[experimental] NaZrS2 (R-3m, powder, Ia (α-NaFeO2 type)): unit cell = a = 3.666 Å, c = 20.35 Å